As measured, GaAs (donor, Ga site, for Si) is found to have a defect level below the conduction band of 0.00581 eV.
As measured, Si (neutron-irradiated n-type, electron trap, for vacancy-oxygen pair (A-center)) is found to have a defect level below the conduction band of 0.16 eV.